Reported measurements

Task: give the experimental result for Lu (heat of atomisation).
Answer: cohesive energy 428 kJ/mol

Task: give the experimental result for MgCO3 (standard enthalpy of atomization).
Answer: cohesive energy 2725 kJ/mol